Laboratory data

| composition | refractive index, experimental |
|---|---|
| Gd2(MoO4)3 (at 633 nm, β, along c, 298 K) | 1.8888 |
| MnBe(PO4)(OH) (P21/c, at 589 nm, väyrynenite, greatest principal value) | 1.667 |
| Fe2(SO4)3(H2O)11 (P-1, at 589 nm, quenstedtite, least principal value) | 1.547 |
| K2ZrSi6O15 (P-1, at 589 nm, dalyite, greatest principal value) | 1.601 |
| NaB5O8(H2O)5 (at 589 nm, sborgite, single value) | 1.44 |
| InSb (at 589 nm) | 4.136 |
| KTa0.62Nb0.38O3 (at 546 nm, tetragonal ferroelectric (4mm), composition inferred from Curie point of 28 C, in the basal plane, 295 K) | 2.3 |
| Na2SO4 (at 589 nm, thenardite, mean index) | 1.48 |
| YVO4 (at 632.8 nm, along c, 298 K) | 2.2154 |
| Ca5(PO4)3Cl (P63/m, at 589 nm, chlorapatite, hexagonal, synthetic, in the basal plane) | 1.6684 |
| CaAl2Si2O8(H2O)4.5 (at 589 nm, gismondine, greatest principal value) | 1.548 |
| CdTe (film, at 650 nm) | 3.23 |